Measured properties

Experiments find that Cs2SO4 (II, 298 K) has a formation enthalpy of -1420 kJ/mol.
Experiments find that H2PtCl5(OH)(H2O) (298 K) has a formation enthalpy of -1022 kJ/mol.
Experiment gives ThOCl2 (298 K) a formation enthalpy of -1232.2 kJ/mol.
Experiments find that Ca2B2O5 (α, 298 K) has a formation enthalpy of -2722.9 kJ/mol.